{"formula": "CdTe (linear coefficient)", "source": "experimental", "temperature slope of the gap [meV/K]": -0.41}
{"formula": "AlSb (F-43m, zincblende, indirect gap, 300 K)", "source": "experimental", "temperature slope of the gap [meV/K]": -0.35}
{"formula": "Si (empirical linear temperature dependence)", "source": "experimental", "temperature slope of the gap [meV/K]": -0.28}
{"formula": "ZnS (zincblende)", "source": "experimental", "temperature slope of the gap [meV/K]": -0.5}